TaSi2 (hexagonal, reaction layer in SiC/Ta/SiC diffusion-bonded joint) by measurement -> unit cell a = 4.749 Å, c = 6.609 Å
PrRu3B2 (P6/mmm, hexagonal CeCo3B2 type) by measurement -> unit cell c = 3.006 Å
CaPt2 (Fd-3m, C15 Cu2Mg type) by measurement -> unit cell a = 7.629 Å
CeSi2 (GdSi2 type, along a) by measurement -> unit cell a = 4.19 Å